compound	hole mass (lab-measured) [m_e]
Sb2Te3 (R-3m, upper valence band, density-of-states)	0.3